Laboratory data

compound	linear thermal expansion coefficient (experimental) [10⁻⁶/K]
Ta (103 K)	5.1
AgInTe2	4.3
Pt0.8Ir0.2	9
W	5.5
Ag (Fm-3m, fcc)	19
Dy2Zr2O7 (1473 K)	11
W (1200 K)	5.1
B4C (ceramic, dense, 303 to 1273 K)	6
Cu (700 K)	19
Zr (P63/mmc, α, hcp (A3), Hf content below 0.01%, in the basal plane, 673 K)	6.5
BaTiO3 (mean linear, 273 to 1273 K)	10
La (averaged over directions, 100 K)	3.3
Mo (293 to 373 K)	5
Bi (polycrystal, depends on crystallite orientation, 348 to 538 K)	17
Mo2C (β, orthorhombic)	7.8
LiAlSiO4 (along a, 298 to 1273 K)	7.8